Reported measurements

[measured] TlS (I4/mcm, polycrystal, TlSe type (TlS I), 298 K): bulk modulus = 29 GPa
[measured] Fe0.98O (wüstite, isothermal, pressure derivative assumed 4): bulk modulus = 169 GPa
[measured] Al2O3 (R-3c, α-Al2O3, isothermal, Hill average of single-crystal constants, 298 K): bulk modulus = 253 GPa
[measured] CaSiO3 (perovskite): bulk modulus = 236 GPa
[measured] SiC (polycrystal, cubic, isotropic average from single-crystal data, 293 K): bulk modulus = 210 GPa
[measured] CsCl (Pm-3m, CsCl structure, Murnaghan fit to 45 kbar): bulk modulus = 17 GPa
[measured] CaCO3 (Pnma, powder, aragonite, K0' = 4): bulk modulus = 65 GPa
[measured] CuMoO4 (P-1, powder, α, second-order Birch-Murnaghan fit, B' fixed at 4): bulk modulus = 67 GPa
[measured] PbBi2S4 (Pnma, galenobismutite): bulk modulus = 44 GPa
[measured] Sn: bulk modulus = 50 GPa
[measured] Kr (Fm-3m, fcc): bulk modulus = 3.5 GPa
[measured] Cu2O (cuprite, low-temperature limit): bulk modulus = 110 GPa
[measured] GdBa2Cu3O7 (oxygen content 7-delta, 150 K): bulk modulus = 160 GPa
[measured] PbF2 (Fm-3m, β): bulk modulus = 61 GPa
[measured] In2O3 (hexagonal): bulk modulus = 215 GPa
[measured] Al (Fm-3m, fcc): bulk modulus = 75 GPa
[measured] Al2O3 (ceramic, near-full-density sintered or hot-pressed): bulk modulus = 251 GPa
[measured] SiO2 (P42/mnm, stishovite, 298 K): bulk modulus = 313 GPa
[measured] Sr: bulk modulus = 12 GPa
[measured] AlSb: bulk modulus = 58 GPa
[measured] W7Re13B (Fddd, orthorhombic Fddd, quenched high-temperature modification, 298 K): bulk modulus = 327 GPa
[measured] Mg2SiO4 (orthorhombic, adiabatic): bulk modulus = 129 GPa
[measured] LiH (polycrystal, isothermal, 7Li isotope, Born-Mayer fit, 298 K): bulk modulus = 35 GPa
[measured] InP: bulk modulus = 73 GPa